When Fe (Im-3m, bcc) is measured, the shear modulus is 81.6 GPa.

Researchers measured SiO2 (quartz, isotropic polycrystalline average) and found that its shear modulus is 44.3 GPa.

Researchers measured Zn (single-crystal value for the glide system, not polycrystal average) and found that its shear modulus is 40.01 GPa.

Researchers measured Nd and found that its shear modulus is 16.5 GPa.